Values from experiment

In the laboratory, Pu2O3 (P-3m1, hexagonal La2O3 type) shows a melting point of 2085 °C.
In the laboratory, TiS3 (incongruent, peritectic to TiS2 + liquid) shows a melting point of 632 °C.
According to lab measurements, Am has a melting point of 1170 °C.
According to lab measurements, Rb2TiF6 has a melting point of 826 °C.
According to lab measurements, N2H4 (solid) has a melting point of 1.8 °C.
According to lab measurements, TiCl2 (hexagonal) has a melting point of 1035 °C.
According to lab measurements, RaCl2 (orthorhombic) has a melting point of 1000 °C.
According to lab measurements, Na2CoP1.5As0.5O7 (approximate) has a melting point of 700 °C.
According to lab measurements, N2H4(HCl) (solid) has a melting point of 92.6 °C.
In the laboratory, U (approximate, uranium-235) shows a melting point of 1133 °C.
In the laboratory, CeO2 (Fm-3m, C1) shows a melting point of 2600 °C.
According to lab measurements, MgFe2O4 (magnesioferrite) has a melting point of 1750 °C.
In the laboratory, Zn shows a melting point of 418.2 °C.
In the laboratory, Tm (P63/mmc, hcp) shows a melting point of 1547 °C.
According to lab measurements, Sc (β, bcc) has a melting point of 1541 °C.
According to lab measurements, P (molecular P4 form) has a melting point of 44.1 °C.